LaInS3 (incongruent) by measurement -> melting point 1100 °C
Pb2(SO4)O (C2/m, lanarkite) by measurement -> melting point 977 °C
NF3 (solid) by measurement -> melting point -208 °C
Se (trigonal) by measurement -> melting point 221.14 °C